Experimental results

| formula | Curie temperature [K], lab-measured |
|---|---|
| CsNiCr(CN)6 (dehydrated, ferromagnet) | 75 |
| LuFe2 | 570 |